Reported measurements

When YCo5 is measured, the Curie temperature is 978 K.